Measured properties

Experiments find that MoNiP (P-62m, ordered Fe2P (C22) type) has a unit cell of a = 5.861 Å, c = 3.704 Å.

Experiments find that KZn4Ga5Se12 (hexagonal axes) has a unit cell of a = 14.023 Å, c = 9.517 Å.

Experiments find that SmHg2 (P-3m1, CeCd2 type) has a unit cell of a = 4.877 Å.

Experiments find that PrScO3 (GdFeO3 type) has a unit cell of a = 5.615 Å, b = 5.776 Å, c = 8.027 Å.

Experiments find that Mn3AlN (polycrystal, 298 K) has a unit cell of a = 3.854 Å.

Experiments find that CrAl2S4 (Fd-3m, spinel) has a unit cell of a = 9.914 Å.

Experiment gives Sc5Ge3 (P63/mcm, Mn5Si3 type) a unit cell of a = 7.939 Å, c = 5.883 Å.

Experiments find that K(UO2)(HSeO3)(SeO3) (P21/n setting) has a unit cell of a = 8.416 Å, b = 10.143 Å, c = 9.691 Å.